Laboratory data

Measurements on Cu2O (film, 1e+13 carriers per cm³, epitaxial film, approximate value, Hall) yield a hole mobility of 100 cm²/(V s).